compound & method & melting point [K] \\
\hline
Fe2SiO4 (metastable congruent melting) & experiment & 1490 \\
Cu2Gd (incongruent) & experiment & 1140 \\
Mg & experiment & 924 \\
TlCl (cubic) & experiment & 704 \\
RbI (Fm-3m, NaCl structure) & experiment & 913 \\
Bi2Te3 (R-3m, tetradymite) & experiment & 858 \\
Mo (Im-3m, bcc, approximate) & experiment & 2890 \\
NbO2 (tetragonal) & experiment & 2190 \\
S (P21/c, α-S9, monoclinic) & experiment & 336 \\
N2O (solid, triple point) & experiment & 182 \\
Ca(NO3)2(H2O)4 (congruent) & experiment & 315 \\
Tm (hcp) & experiment & 1840 \\
In & experiment & 427 \\
Cs2MoO4 (powder) & experiment & 1230 \\
P (lower-melting modification) & experiment & 317 \\
Li & experiment & 452 \\